Laboratory data

PtSn was studied experimentally, and its superconducting temperature equals 0.37 K.

AsNi0.25Pd0.75 (C2) was studied experimentally, and its superconducting temperature equals 1.3 K.

As measured, Tl2Ba2CuO6 (orthorhombic, unspecified oxygen excess) is found to have a superconducting temperature of 93 K.

Nb0.39Ti0.61 (alloy given as 45 wt% Ti) was studied experimentally, and its superconducting temperature equals 9 K.

V3Au (Pm-3n, A-15, ordered by low-temperature anneals) was studied experimentally, and its superconducting temperature equals 3.2 K.

As measured, Mo2N (face-centred cubic) is found to have a superconducting temperature of 5 K.

Ir4Sc5Si10 was studied experimentally, and its superconducting temperature equals 8.5 K.

As measured, HgBa2CaCu2O6 (tetragonal 1212) is found to have a superconducting temperature of 122 K.

SrTiO3 (Nb-doped) was studied experimentally, and its superconducting temperature equals 0.38 K.

PbMo6S8 (Chevrel phase) was studied experimentally, and its superconducting temperature equals 13 K.

Tl2CaBa2Cu2O8 (Tl2122) was studied experimentally, and its superconducting temperature equals 110 K.

As measured, EuCsFe4As4 (P4/mmm, 1144) is found to have a superconducting temperature of 35 K.

B4Ru4Y was studied experimentally, and its superconducting temperature equals 1.4 K.

As measured, Nb0.358Ti0.642 (alloy given as 48 wt% Ti) is found to have a superconducting temperature of 9.5 K.

As measured, Tl (P63/mmc, α, A3) is found to have a superconducting temperature of 2.4 K.

Ba2Ca4Cu5O12 (0245, highest reported, ideal formula) was studied experimentally, and its superconducting temperature equals 90 K.

TiN was studied experimentally, and its superconducting temperature equals 5 K.

As measured, La (lower of two listed transitions) is found to have a superconducting temperature of 4.8 K.

As measured, Mo0.221Re0.222Ru0.278Pd0.102Pt0.183 (P63/mmc, hcp) is found to have a superconducting temperature of 1.6 K.

Ta13Mo27W5Re35Ru20 (P42/mnm, σ) was studied experimentally, and its superconducting temperature equals 5.3 K.

Al (pure, zero field, ITS-90) was studied experimentally, and its superconducting temperature equals 1.2 K.

As measured, Ir5Th (P6/mmm, D2_d) is found to have a superconducting temperature of 3.9 K.

Th was studied experimentally, and its superconducting temperature equals 1.4 K.

As measured, ErMo6Se8 is found to have a superconducting temperature of 6.2 K.

YC2 was studied experimentally, and its superconducting temperature equals 3.9 K.

Zr0.77Rh0.23 (polycrystal, hexagonal transition phase, metastable phase from annealing the noncrystalline alloy, approximate) was studied experimentally, and its superconducting temperature equals 6.5 K.

As measured, Nb3P (Ti3P type (tP32)) is found to have a superconducting temperature of 1.8 K.

As measured, Tl2Ba2CaCu2O8 (Tl-2212) is found to have a superconducting temperature of 112 K.

Li2Pt1.5Pd1.5B was studied experimentally, and its superconducting temperature equals 3.9 K.

Tl2Ba2CaCu2O8 (powder, O8-delta, oxygen reduced by Ar anneal at 200 C) was studied experimentally, and its superconducting temperature equals 99 K.

As measured, (K0.87Bi0.13)BiO3 (perovskite) is found to have a superconducting temperature of 10 K.

Ir was studied experimentally, and its superconducting temperature equals 0.11 K.